Values from experiment

Measurements on Zn (293 K) yield a unit cell of a = 2.665 Å, c = 4.947 Å.
By experiment, one obtains for NaLiAl4Si2O10(OH)2 (ephesite) a unit cell of a = 5.12 Å, b = 8.853 Å, c = 19.303 Å.
Measurements on Mn2Sc (P63/mmc, MgZn2 type (C14)) yield a unit cell of a = 5.03 Å, c = 8.19 Å.
Measurements on Tl1.64Ba2Ca3Cu4O12 (I4/mmm, Tl2234) yield a unit cell of a = 3.849 Å, c = 42.049 Å.
Measurements on Co0.5Fe2.5O4 (Fd-3m, spinel) yield a unit cell of a = 8.37 Å.
By experiment, one obtains for MgAl3BSiO9 (grandidierite, natural crystal, 873 K) a unit cell of a = 11.019 Å, b = 5.788 Å, c = 10.343 Å.
Measurements on Ta2Al (P42/mnm, Nb2Al type) yield a unit cell of a = 9.828 Å, c = 5.232 Å.
By experiment, one obtains for Nb0.33Os0.67 (I-43m, α-Mn) a unit cell of a = 9.635 Å.
Measurements on Na3Zr2Si2PO12 (powder, monoclinic NASICON) yield a unit cell of a = 15.641 Å, b = 9.05 Å, c = 9.21 Å.
By experiment, one obtains for BaI2 (PbCl2 type, normal-pressure form, Pbnm setting) a unit cell of a = 10.685 Å, b = 8.904 Å, c = 5.298 Å.
By experiment, one obtains for Rb2LiFeF6 (6L elpasolite, low-temperature K2LiAlF6 type, metastable high-pressure form I) a unit cell of a = 5.881 Å, c = 14.36 Å.
By experiment, one obtains for BaHg11 (Pm-3m, D2e) a unit cell of a = 9.586 Å.
Measurements on Co4(OH)6SO4(H2O)4 (blue cobalt hydroxysulfate IIα, disordered double-layer structure, disordered layers) yield a unit cell of a = 3.13 Å.
Measurements on ThZn4 (body-centred tetragonal) yield a unit cell of a = 4.273 Å, c = 10.309 Å.
Measurements on Ta2O5 (orthorhombic) yield a unit cell of a = 6.2 Å, b = 3.66 Å, c = 3.89 Å.
By experiment, one obtains for Na2ZrSi3O9(H2O)2 (P63/mmc, catapleiite, hexagonal) a unit cell of a = 7.4 Å, c = 10.05 Å.
Measurements on ErBa2Cu3O7 (123, O7-delta) yield a unit cell of a = 3.878 Å, b = 3.813 Å, c = 11.664 Å.
Measurements on Na1.902Hf1.098Se3 (Na2ZrS3 type, nominally Na2HfSe3, Na/Hf disorder on 2a site) yield a unit cell of a = 6.895 Å, b = 11.952 Å, c = 7.254 Å.
Measurements on RbIO3 (E2_1 (perovskite type)) yield a unit cell of a = 4.53 Å.
By experiment, one obtains for Eu4Bi3 (sample not single phase) a unit cell of a = 9.944 Å.
Measurements on SrF2 (cF12) yield a unit cell of a = 5.8 Å.
By experiment, one obtains for La0.67Ba0.33MnO3 (pseudocubic perovskite cell, bulk) a unit cell of a = 3.897 Å.
Measurements on ZnSiAs2 (I-42d, chalcopyrite) yield a unit cell of a = 5.59 Å.
By experiment, one obtains for Ca3Cu2O4Cl2 (I4/mmm, powder) a unit cell of c = 21.364 Å.